Measured properties

formula & method & unit cell \\
\hline
EuBa2Cu3O6.77 (powder, 293 K) & experiment & a = 3.853 Å, b = 3.908 Å, c = 11.746 Å \\